Measurements on Al2SiO4F2 (topaz, typical value) yield a Knoop hardness of 1330 kgf/mm².

Measurements on ZrN (Fm-3m, rock-salt (B1), K100 microhardness) yield a Knoop hardness of 1510 kgf/mm².

Measurements on Si (Fd-3m, diamond, 300 K) yield a Knoop hardness of 850 kgf/mm².

By experiment, one obtains for MgAl2O4 (ceramic, spinel, HK0.1 load, dense) a Knoop hardness of 1700 kgf/mm².

Measurements on Al2O3 (sapphire) yield a Knoop hardness of 2000 kgf/mm².

By experiment, one obtains for SiO2 (amorphous, Type IV, dry synthetic) a Knoop hardness of 600 kgf/mm².

Measurements on Y2.97Nd0.03Al5O12 yield a Knoop hardness of 1215 kgf/mm².

By experiment, one obtains for Mo2C (hexagonal) a Knoop hardness of 1700 kgf/mm².

Measurements on Si3N4 yield a Knoop hardness of 2200 kgf/mm².

By experiment, one obtains for MgO (polycrystal) a Knoop hardness of 640 kgf/mm².

Measurements on HfC (100 g load) yield a Knoop hardness of 2830 kgf/mm².

Measurements on KCl (100 g load) yield a Knoop hardness of 9.3 kgf/mm².

Measurements on MgO (polycrystal, pressure-sintered Irtran-5) yield a Knoop hardness of 640 kgf/mm².

By experiment, one obtains for SiC (HK-0.1, load 0.1 kgf) a Knoop hardness of 2600 kgf/mm².

By experiment, one obtains for MnS ((100) face, α, along = long axis of indent, along [0-11], 293 K) a Knoop hardness of 142 kgf/mm².

Measurements on ZnS (F-43m, zincblende, CVD FLIR grade material) yield a Knoop hardness of 250 kgf/mm².